| compound | melting point [°C], measured |
|---|---|
| SnSb4Te7 (incongruent) | 593 |
| ZrC (face-centred cubic) | 3540 |
| Al2O3 (R-3c, α, 99.2% Al2O3, fused hollow spheres) | 2040 |
| CsZrF5 | 518 |
| Al2O3 (whisker) | 2080 |
| LiBH4 | 270 |
| K0.6Ba0.4Ga1.4Ge2.6O8 (C2/m, powder, C2/m feldspar) | 1170 |
| RbBe2F5 | 464 |
| ZnSnP2 (I-42d, chalcopyrite) | 968 |
| Co2Hf | 1570 |
| NbN | 2205 |
| LiBH4 (hexagonal) | 280 |
| FeS (pure compound) | 1190 |
| TlBr | 461 |
| U6Mn (incongruent, peritectic) | 726 |
| CoCl2(H2O)6 (monoclinic) | 87 |